Some typical values of the band gap are 0 eV for dicobalt boride (Co2B) and 0 eV for Nb2B5.